Values from experiment

GaAs0.99Sb0.01 (film, vapour-grown single-crystal epitaxial film, 77 K) | measured | hole mobility 400 cm²/(V s)
CdTe (near-intrinsic impurity level, 400 K) | measured | hole mobility 70 cm²/(V s)
AlSb (F-43m, zincblende, 300 K) | measured | hole mobility 420 cm²/(V s)
InP (film, 8e+13 carriers per cm³, p-type, liquid phase epitaxy layer grown with 0.2 wt% Pr in melt, Hall, 300 K) | measured | hole mobility 144 cm²/(V s)
IrSb3 (Im-3, 1.1e+19 carriers per cm³, skutterudite, p-type, 298 K) | measured | hole mobility 1320 cm²/(V s)
HgTe (intrinsic, 298 K) | measured | hole mobility 350 cm²/(V s)
InAs (F-43m, zincblende) | measured | hole mobility 280 cm²/(V s)
La1.85Sr0.15CuO4 (Hall, 300 K) | measured | hole mobility 0.75 cm²/(V s)
SnO (film, p-type thin film, Hall) | measured | hole mobility 2.4 cm²/(V s)
InSb (impurity-free, nondegenerate, Hall, 300 K) | measured | hole mobility 750 cm²/(V s)
CdS (wurtzite, zincblende, high purity, 300 K) | measured | hole mobility 15 cm²/(V s)
Si (1e+16 carriers per cm³, minority carriers, n-type Czochralski, dopant-compensated; carrier density is of electrons) | measured | hole mobility 237 cm²/(V s)
GaSb (highest measured) | measured | hole mobility 1420 cm²/(V s)